{"formula": "Ba(OH)2(H2O)8 (C2/c, at 589 nm, monoclinic, greatest principal value)", "source": "measured", "refractive index": 1.5017}